Laboratory data

In the laboratory, Pb8O2Zn(OH)6(S2O3)4(H2O)2 (hydroredmondite, monoclinic) shows a monoclinic angle β of 90.443 °. In the laboratory, Na2CuFeF7 (II, monoclinic weberite type (Z = 16), 298 K) shows a monoclinic angle β of 99.27 °.